The valence and conduction bands of Pb7S2Br10 are separated by about 2.0 eV. PbSnS3 has a 1.05 eV band gap.